- Si (other of two charge states, for divacancy): defect level below the conduction band (lab-measured) 0.39 eV
- Ge (acceptor, (--/-) transition, for vacancy-oxygen complex): defect level below the conduction band (lab-measured) 0.21 eV
- Si (for Co): defect level below the conduction band (lab-measured) 0.53 eV
- Si (Fd-3m, diamond, donor, for Sb): defect level below the conduction band (lab-measured) 0.043 eV
- Si (for E-centre (vacancy-impurity atom complex)): defect level below the conduction band (lab-measured) 0.45 eV
- Si (A centre, radiation-induced, for vacancy-oxygen complex): defect level below the conduction band (lab-measured) 0.17 eV
- SiC (P63mc, 6H, acceptor level, E1/E2 centre, for C vacancy): defect level below the conduction band (lab-measured) 0.45 eV
- Si (acceptor, (0/-), activation enthalpy, for NiH2 complex): defect level below the conduction band (lab-measured) 0.6 eV
- Si (for vacancy-oxygen pair (VO)): defect level below the conduction band (lab-measured) 0.17 eV
- Ge (third acceptor level, Cu3-, for Cu): defect level below the conduction band (lab-measured) 0.26 eV
- ZnS (A-centre, Cl on S site, assignment disputed, for Zn vacancy-Cl complex): defect level below the conduction band (lab-measured) 1.8 eV
- SiC (6H, donor, Si site, for V): defect level below the conduction band (lab-measured) 1.59 eV
- Si (V-V(-) charge state, for divacancy): defect level below the conduction band (lab-measured) 0.39 eV
- Si (gamma-irradiated boron-doped p-type, for A centre): defect level below the conduction band (lab-measured) 0.17 eV
- Si (acceptor, substitutional, hydrogenated sample, for Rh): defect level below the conduction band (lab-measured) 0.33 eV
- GaAs (plastically deformed, attributed to dislocation cores, for dislocation): defect level below the conduction band (lab-measured) 0.68 eV